Reported measurements

[lab-measured] HgI2 (298 K): heat capacity = 78 J/(mol K)
[lab-measured] AsI3 (298 K): heat capacity = 106 J/(mol K)
[lab-measured] DyCl3(H2O)6 (298.15 K): heat capacity = 346 J/(mol K)
[lab-measured] GaP (cubic): heat capacity = 44 J/(mol K)
[lab-measured] C (graphite, 298 K): heat capacity = 8.5 J/(mol K)
[lab-measured] Mg (300 K): heat capacity = 25 J/(mol K)
[lab-measured] BaTiO3 (298 K): heat capacity = 98 J/(mol K)
[lab-measured] NaCl (halite, 300 K): heat capacity = 50 J/(mol K)
[lab-measured] Cr (300 K): heat capacity = 24 J/(mol K)
[lab-measured] Cu (approximate, at ordinary temperatures): heat capacity = 25 J/(mol K)
[lab-measured] CaTiSiO5 (titanite, 298 K): heat capacity = 139 J/(mol K)
[lab-measured] NaNO3 (R-3c, 298 K): heat capacity = 93 J/(mol K)
[lab-measured] Yb0.25Y0.75Al3(BO3)4 (298 K): heat capacity = 290 J/(mol K)
[lab-measured] GaP (F-43m, zincblende, 300 K): heat capacity = 44 J/(mol K)
[lab-measured] Bi2S3: heat capacity = 129 J/(mol K)
[lab-measured] MnO2 (pyrolusite, 290 to 321 K): heat capacity = 58 J/(mol K)
[lab-measured] TiF4 (298.15 K): heat capacity = 114 J/(mol K)
[lab-measured] Fe2O3 (298 K): heat capacity = 114 J/(mol K)
[lab-measured] TeCl4 (298 K): heat capacity = 138 J/(mol K)
[lab-measured] Si (labelled as constant-volume specific heat, 300 K): heat capacity = 20 J/(mol K)
[lab-measured] Sc (hcp, 293 K): heat capacity = 25 J/(mol K)
[lab-measured] PbI2 (298 K): heat capacity = 81 J/(mol K)
[lab-measured] UAs (298 K): heat capacity = 58 J/(mol K)
[lab-measured] Y (mean over 0-100 C, 273 to 373 K): heat capacity = 26 J/(mol K)
[lab-measured] Ni (99.98% Ni commercial grade): heat capacity = 27 J/(mol K)
[lab-measured] PbS (298 K): heat capacity = 50 J/(mol K)
[lab-measured] CuBr (300 K): heat capacity = 55 J/(mol K)
[lab-measured] PbO (mean over 0-100 C, 273 to 373 K): heat capacity = 51 J/(mol K)
[lab-measured] Ce (fcc, 298 K): heat capacity = 27 J/(mol K)
[lab-measured] Mg3Al2Si3O12 (Ia-3d, pyrope (garnet)): heat capacity = 328 J/(mol K)
[lab-measured] Pr (hexagonal, 293 K): heat capacity = 26 J/(mol K)
[lab-measured] Co: heat capacity = 25 J/(mol K)